Reported measurements

| formula | standard entropy [cal/(mol K)], experimental |
|---|---|
| CdCl2 (R-3m, CdCl2 type, 298 K) | 28 |
| TiO2 (P42/mnm, rutile, 298 K) | 12 |
| Fe4N (298 K) | 37 |
| Na2SO4(H2O)10 (includes residual entropy, 298.15 K) | 141 |
| Cr3Si (298 K) | 21 |
| Tl2O (298.15 K) | 35 |
| Sr(BrO3)2(H2O) (298 K) | 67 |
| YC2 (298 K) | 13 |
| ZnSO4 (zinkosite, 298 K) | 26 |
| HfO2 (monoclinic, 298 K) | 14 |
| Al(OH)3 (298 K) | 17 |
| Co(OH)2 (298 K) | 20 |
| CuSO4 (298 K) | 26 |
| As (α, 298 K) | 8.5 |
| Fe0.947O (298 K) | 14 |
| AgSCN (thiocyanate, 298 K) | 31 |